Values from experiment

- NbN (298 K): formation enthalpy (experimental) -55.9 kcal/mol
- MnSO4(H2O)4 (recalculated evaluation, 298 K): formation enthalpy (experimental) -539.7 kcal/mol
- UOBr2 (298 K): formation enthalpy (experimental) -246 kcal/mol
- UOBr2 (bromine reference state is Br2 gas, 298 K): formation enthalpy (experimental) -246.9 kcal/mol